By experiment, one obtains for (NH4)2ReCl6 a formation enthalpy of -1056 kJ/mol.
By experiment, one obtains for Fe(OH)3 (fresh precipitate, 298 K) a formation enthalpy of -822.99 kJ/mol.
Measurements on KCN (298 K) yield a formation enthalpy of -112 kJ/mol.
Measurements on LiNH2 (298 K) yield a formation enthalpy of -179.5 kJ/mol.
Measurements on PbS (Fm-3m, galena, 298 K) yield a formation enthalpy of -100.4 kJ/mol.
By experiment, one obtains for CoF2 (tetragonal, 298 K) a formation enthalpy of -671.5 kJ/mol.
By experiment, one obtains for H3BO3 (triclinic, 298 K) a formation enthalpy of -1094.3 kJ/mol.
By experiment, one obtains for Li2BeF4 (R-3, phenacite type, derived from calorimetric enthalpies of mixing, 298.15 K) a formation enthalpy of -2273.6 kJ/mol.